Values from experiment

Experiments find that LiAlSi2O6 (β-spodumene, 298 K) has a heat capacity of 162.8 J/(mol K).